By experiment, one obtains for InAs (direct, Varshni fit extrapolated to 0 K, photoluminescence, 0 K) a band gap of 0.42 eV.

Measurements on ZnS (F-43m, zinc blende, direct, bulk) yield a band gap of 3.68 eV.

Measurements on GaP (indirect, extrapolated to 0 K, 0 K) yield a band gap of 2.34 eV.

Measurements on GaP (p-type) yield a band gap of 2.3 eV.

Measurements on BP (F-43m, zincblende, indirect, 298 K) yield a band gap of 2.1 eV.

Measurements on InSb (extrapolated to 0 K, optical measurements, 0 K) yield a band gap of 0.24 eV.

By experiment, one obtains for CsGeI3 (direct) a band gap of 1.63 eV.

Measurements on Ar (solid, between occupied and unoccupied single-particle bands) yield a band gap of 14.2 eV.

By experiment, one obtains for SiO2 (amorphous, film, approximate, nominal composition SiOx) a band gap of 9.0 eV.

By experiment, one obtains for MgSiN2 (X-ray emission and absorption) a band gap of 5.6 eV.

Measurements on Cd4GeS6 yield a band gap of 2.52 eV.

By experiment, one obtains for BN (hexagonal) a band gap of 5.6 eV.

Measurements on Mg2Ge yield a band gap of 0.61 eV.

Measurements on MnF2 (P42/mnm, rutile) yield a band gap of 9.0 eV.

Measurements on PbS (fcc, 0 K) yield a band gap of 0.29 eV.

By experiment, one obtains for Na9Sb(Ge2S6)2 (monoclinic, approximate) a band gap of 2.58 eV.

By experiment, one obtains for KI (Fm-3m, NaCl structure) a band gap of 6.3 eV.

By experiment, one obtains for HgS (P3221, α, trigonal) a band gap of 2.1 eV.

Measurements on GaAs (band-to-band emission peak, Si-implanted and annealed, photoluminescence, 20 K) yield a band gap of 1.51 eV.

Measurements on Cs3Bi yield a band gap of 0.5 eV.

Measurements on HfO2 yield a band gap of 5.93 eV.

Measurements on GaP (indirect, at 0 or 4 K, 4 K) yield a band gap of 2.2 eV.

By experiment, one obtains for CuGaSe2 (film, Cu-poor, Cu/Ga = 0.93) a band gap of 1.68 eV.

Measurements on BP (approximate value) yield a band gap of 2.1 eV.

Measurements on Tm2O3 yield a band gap of 5.4 eV.

Measurements on ZnS (film, reactively sputtered polycrystalline film) yield a band gap of 3.7 eV.

By experiment, one obtains for Cs2SnI2Cl2 a band gap of 2.62 eV.

By experiment, one obtains for AlAs (F-43m, zincblende, 300 K) a band gap of 2.13 eV.

By experiment, one obtains for Bi2MoO6 (direct, approximate) a band gap of 2.7 eV.

By experiment, one obtains for CuInS0.5Se1.5 (film, spray pyrolysis) a band gap of 1.0 eV.

Measurements on KCl yield a band gap of 8.5 eV.

By experiment, one obtains for GaAs (from I-V curves on (110) surface, scanning tunneling spectroscopy) a band gap of 1.43 eV.